Measured properties

| composition | melting point [°C], experimental |
|---|---|
| Pt0.747Ir0.253 (solidus temperature) | 1819 |
| NaPrF4 (hexagonal, incongruent) | 810 |
| H2O (hexagonal) | 0 |
| Sc2O3 | 2489 |
| LiNO2 | 225 |
| LaAg2 (incongruent) | 864 |
| Cu (rounded to nearest 100 C) | 1100 |
| S (β) | 119 |